Laboratory data

Be (along c, 800 K) was studied experimentally, and its linear thermal expansion coefficient equals 16 10⁻⁶/K. Ti5Si3 (hexagonal) was studied experimentally, and its linear thermal expansion coefficient equals 9.2 10⁻⁶/K. As measured, Mn (α, 100 K) is found to have a linear thermal expansion coefficient of 12 10⁻⁶/K. As measured, (Mg0.30Fe0.68Ca0.02)2Si2O6 (orthopyroxene, mean from room temperature, along c) is found to have a linear thermal expansion coefficient of 15 10⁻⁶/K. Mg (hexagonal) was studied experimentally, and its linear thermal expansion coefficient equals 28 10⁻⁶/K. As measured, Se (trigonal, along c, 300 K) is found to have a linear thermal expansion coefficient of -13 10⁻⁶/K. As measured, KH2PO4 (along c, 200 K) is found to have a linear thermal expansion coefficient of 39 10⁻⁶/K. LaFe0.8Co0.2O3 (ceramic, perovskite, in air, oxygen-deficient (3-delta), 573 to 1173 K) was studied experimentally, and its linear thermal expansion coefficient equals 18 10⁻⁶/K. As measured, SiC (mirror material of density 3.05 g/cm3) is found to have a linear thermal expansion coefficient of 2.6 10⁻⁶/K. As measured, HfC (cubic, 293 to 1273 K) is found to have a linear thermal expansion coefficient of 5.6 10⁻⁶/K. As measured, Fe (gamma (fcc), 1189 to 1661 K) is found to have a linear thermal expansion coefficient of 23 10⁻⁶/K. As measured, TiC (293 to 973 K) is found to have a linear thermal expansion coefficient of 7.4 10⁻⁶/K.